Values from experiment

formula	unit cell (measured)
Pu (β, monoclinic)	a = 9.284 Å, b = 10.463 Å, c = 7.859 Å
Hg3Te2Br2 (cubic)	a = 9.54 Å